Measured properties

As measured, KH2PO4 (at 633 nm, r41, unclamped) is found to have a Pockels coefficient of 8 pm/V.

KH2PO4 (r63, unclamped (low frequency)) was studied experimentally, and its Pockels coefficient equals -10 pm/V.

As measured, RbTiOAsO4 (at 632.8 nm, r23, unclamped, 298 K) is found to have a Pockels coefficient of 17 pm/V.

LiTaO3 (at 632.8 nm, 3m, r13, unclamped, congruent Li/Ta=0.946) was studied experimentally, and its Pockels coefficient equals 8.1 pm/V.

As measured, CdS (at 3390 nm, hexagonal, point group 6mm, r33) is found to have a Pockels coefficient of 2.9 pm/V.

LiNbO3 (at 633 nm, r33, clamped (high frequency)) was studied experimentally, and its Pockels coefficient equals 31 pm/V.

Ba2NaNb5O15 (at 633 nm, orthorhombic, r33, at 90 MHz) was studied experimentally, and its Pockels coefficient equals 24 pm/V.

As measured, GaAs (at 1020 nm, r231, clamped) is found to have a Pockels coefficient of 1.2 pm/V.

ZnS (F-43m, at 500 nm, sphalerite, r41, unclamped) was studied experimentally, and its Pockels coefficient equals 1.8 pm/V.

GaAs (at 1000 nm, r41, unclamped) was studied experimentally, and its Pockels coefficient equals -1.2 pm/V.

Ag3AsS3 (R3c, at 633 nm, proustite, r51, unclamped) was studied experimentally, and its Pockels coefficient equals 3.4 pm/V.

As measured, InP (F-43m, at 1064 nm, zincblende, r41, clamped) is found to have a Pockels coefficient of -1.3 pm/V.

As measured, LiTaO3 (at 1200 nm, r13) is found to have a Pockels coefficient of 6.2 pm/V.

LiTaO3 (at 633 nm, 3m, r13, clamped) was studied experimentally, and its Pockels coefficient equals 7 pm/V.

SiO2 (at 630 nm, r41) was studied experimentally, and its Pockels coefficient equals 0.2 pm/V.

As measured, Sr0.46Ba0.54Nb2O6 (r33, unclamped) is found to have a Pockels coefficient of 180 pm/V.